Q: What density has been measured for Co(NO3)2(H2O)6?
A: 1.9 g/cm³.

Q: What density has been measured for Gd2O2S (ceramic, Pr,Ce,F-doped scintillator)?
A: 7.3 g/cm³.

Task: give the experimental result for TaI5 (orthorhombic).
Answer: density 5.809 g/cm³

Q: What density has been measured for CaCO3 (R-3c, calcite, given as specific gravity)?
A: 2.711 g/cm³.

Q: What density has been measured for Pb5Sn3Sb2S14 (franckeite, given as specific gravity)?
A: 5.9 g/cm³.

Q: What density has been measured for GaSmTe3 (hexagonal)?
A: 6.7 g/cm³.

Q: What density has been measured for NH4Cl (solid, specific gravity 60/60 F, 289 K)?
A: 1.527 g/cm³.

Q: What density has been measured for (H2P4)3 (292 K)?
A: 1.83 g/cm³.